Values from experiment

In the laboratory, LaFePO shows a unit cell of a = 3.96 Å, c = 8.51 Å.
According to lab measurements, Eu(OH)2Cl (1s monoclinic) has a unit cell of c = 6.734 Å.